Reported measurements

Ti2GeC (211 MAX phase, along c) | measured | linear thermal expansion coefficient 8.6 10⁻⁶/K
SiO2 (amorphous, fused silica) | measured | linear thermal expansion coefficient 0.4 10⁻⁶/K
Mo3Si (298 K) | measured | linear thermal expansion coefficient 4 10⁻⁶/K
NH4H2AsO4 (tetragonal, paraelectric, along a, 293 K) | measured | linear thermal expansion coefficient 18.6 10⁻⁶/K
V5Si3 (293 to 1043 K) | measured | linear thermal expansion coefficient 9.5 10⁻⁶/K
Gd2(MoO4)3 (along a, 313 K) | measured | linear thermal expansion coefficient 18.3 10⁻⁶/K
InSb (220 K) | measured | linear thermal expansion coefficient 4.58 10⁻⁶/K
MgAl2O4 (Fd-3m, ceramic, spinel, not stated whether mean up to T, 1773 K) | measured | linear thermal expansion coefficient 9 10⁻⁶/K
KCl (cubic, temperature range uncertain) | measured | linear thermal expansion coefficient 36.9 10⁻⁶/K
Dy (P63/mmc, hcp (A3), in the basal plane, 297 K) | measured | linear thermal expansion coefficient 7.1 10⁻⁶/K
BeO (ceramic, 293 to 1672 K) | measured | linear thermal expansion coefficient 9.5 10⁻⁶/K
La0.7Sr0.3VO3 (oxygen-nonstoichiometric (3-delta), in 4% H2-Ar, 823 to 1223 K) | measured | linear thermal expansion coefficient 11.5 10⁻⁶/K
Be3Al2Si6O18 (ceramic, beryl, mean) | measured | linear thermal expansion coefficient 2 10⁻⁶/K
Ta2O5 | measured | linear thermal expansion coefficient 1.6 10⁻⁶/K
Mg (293 to 573 K) | measured | linear thermal expansion coefficient 25.7 10⁻⁶/K
Al2O3 (R-3c, corundum, along c) | measured | linear thermal expansion coefficient 7.63 10⁻⁶/K